Reported measurements

Q: What unit cell has been measured for Ca(BF4)2?
A: a = 9.279 Å, b = 8.91 Å, c = 13.372 Å.

Task: give the experimental result for (NH4)3Rh(NO2)6 (J2_1 or related).
Answer: unit cell a = 10.93 Å

Task: give the experimental result for LaNiSi2 (CeNiSi2 type).
Answer: unit cell a = 4.193 Å, b = 16.581 Å, c = 4.073 Å

Task: give the experimental result for Sb2Te3 (R-3m, approximate, hexagonal cell).
Answer: unit cell a = 4.27 Å, c = 30.4 Å

Task: give the experimental result for Ca2As (I4/mmm, tetragonal).
Answer: unit cell a = 4.63 Å, c = 15.56 Å

Task: give the experimental result for CaCO3 (powder, aragonite, precipitated at 80 C with PAA).
Answer: unit cell a = 4.959 Å, b = 7.971 Å, c = 5.745 Å

Q: What unit cell has been measured for NaInP2O7 (NaFeP2O7 (II) type)?
A: a = 7.486 Å, b = 8.182 Å, c = 9.823 Å.

Q: What unit cell has been measured for Pb4.62Ca5.38(VO4)6F2 (powder, apatite, annealed 10 h at 800 C, Ca/Pb ordering not equilibrated)?
A: a = 9.946 Å, c = 7.198 Å.

Q: What unit cell has been measured for Ni4W (tI10)?
A: a = 5.73 Å.

Task: give the experimental result for Al(NO3)3(H2O)9 (monoclinic).
Answer: unit cell a = 10.86 Å, b = 9.59 Å, c = 13.83 Å

Q: What unit cell has been measured for CsB5O8 (α, P21/n setting, 298 K)?
A: a = 7.117 Å, b = 9.634 Å, c = 10.391 Å.

Q: What unit cell has been measured for RbNp2(PO4)3 (R-3c, powder, NZP type (β), rhombohedral)?
A: a = 9.113 Å, c = 25.68 Å.

Task: give the experimental result for Cd (293 K).
Answer: unit cell a = 2.979 Å, c = 5.617 Å

Task: give the experimental result for Ta2O5 (α-tetragonal (high-temperature)).
Answer: unit cell a = 3.8 Å, c = 35.67 Å

Q: What unit cell has been measured for ReO3 (Pm-3m, cubic ReO3 type, approximate value)?
A: a = 3.75 Å.

Task: give the experimental result for BaTiO3 (hexagonal).
Answer: unit cell a = 5.73 Å, c = 14.01 Å

Q: What unit cell has been measured for NiSO4 (orthorhombic)?
A: a = 5.155 Å, b = 7.842 Å, c = 6.338 Å.

Task: give the experimental result for NaTmS2 (R-3m, α-NaFeO2 type).
Answer: unit cell a = 3.915 Å, c = 19.88 Å

Q: What unit cell has been measured for Os2Ge3 (orthorhombic, Pbcn setting)?
A: a = 11.544 Å, b = 9.281 Å, c = 5.783 Å.

Q: What unit cell has been measured for Ba3Ho(PO4)3 (I-43d, powder, eulytite)?
A: a = 10.46 Å.

Q: What unit cell has been measured for NaMnFeAl(PO4)3 (rosemaryite)?
A: a = 11.977 Å, b = 12.388 Å, c = 6.32 Å.

Task: give the experimental result for SmRbP4O12 (monoclinic, PrNH4P4O12 type).
Answer: unit cell a = 7.868 Å, b = 12.735 Å, c = 10.589 Å

Task: give the experimental result for Al2Si2O5(OH)4 (kaolinite).
Answer: unit cell a = 5.155 Å, b = 8.945 Å, c = 7.405 Å

Task: give the experimental result for SrBPO5 (hexagonal).
Answer: unit cell a = 6.857 Å

Task: give the experimental result for Cs3In3P12O36.
Answer: unit cell a = 14.885 Å

Q: What unit cell has been measured for Ge38.86Sb7.14I7.14 (type-I clathrate)?
A: a = 10.85 Å.

Task: give the experimental result for CoAsS (cobaltite, NiSbS type, cubic).
Answer: unit cell a = 5.6 Å

Q: What unit cell has been measured for AgCuSe (orthorhombic, 293 K)?
A: a = 4.105 Å, b = 20.35 Å, c = 6.31 Å.

Task: give the experimental result for Ca4K4(P4O12)3(H2O)8.
Answer: unit cell a = 20.38 Å, b = 12.683 Å, c = 7.83 Å

Task: give the experimental result for Rb3(AlS2)3(GeS2)7.
Answer: unit cell a = 6.754 Å, b = 37.782 Å, c = 6.752 Å

Q: What unit cell has been measured for Ca2Y2(CO3)4(OH)2(H2O)3 (P41212, kamphaugite-(Y))?
A: a = 7.434 Å, c = 21.793 Å.

Q: What unit cell has been measured for Ta3B4 (D7b)?
A: a = 3.3 Å, b = 14 Å, c = 3.14 Å.